Q: What refractive index has been measured for GaP (typical value)?
A: 3.3.

Task: give the experimental result for ZnSe (at 3000 nm, CVD, Raytheon Raytran).
Answer: refractive index 2.4

Task: give the experimental result for CaSO4(H2O)2 (at 589 nm, gypsum, least principal value).
Answer: refractive index 1.5

Q: What refractive index has been measured for AlPO4 (at 2000 nm, rhombohedral, along c, 298 K)?
A: 1.5.

Q: What refractive index has been measured for KNbO3 (orthorhombic mm2, middle principal value)?
A: 2.3.

Task: give the experimental result for N4S4 (at 589 nm, monoclinic, anisotropic crystal).
Answer: refractive index 2

Task: give the experimental result for SiO2 (amorphous, at 1800 nm, fused silica).
Answer: refractive index 1.4

Q: What refractive index has been measured for Fe2O3 (R-3c, at 589 nm, hematite, least principal value)?
A: 2.9.

Task: give the experimental result for LiTaO3 (at 600 nm, rhombohedral, in the basal plane, 298 K).
Answer: refractive index 2.2

Q: What refractive index has been measured for MgCO3(H2O)5 (at 589 nm, least principal value)?
A: 1.5.

Task: give the experimental result for Na2B4O7(H2O)5 (at 589 nm, tincalconite, single listed index).
Answer: refractive index 1.5

Q: What refractive index has been measured for KH2PO4 (at 546 nm, tetragonal, in the basal plane, 298 K)?
A: 1.5.

Q: What refractive index has been measured for K2Si4O9(H2O) (at 589 nm, orthorhombic, middle principal value)?
A: 1.5.

Task: give the experimental result for CaMg(CO3)2 (dolomite, single average value for birefringent mineral powder).
Answer: refractive index 1.6

Q: What refractive index has been measured for Au (at 546.1 nm, clean surface)?
A: 0.34.

Task: give the experimental result for KNbO3 (at 1064.2 nm, orthorhombic, along a, 298 K).
Answer: refractive index 2.2